Laboratory data

Fe3O4 (magnetite, 453.2 K) | experimental | thermal conductivity 0.041 W/(cm K)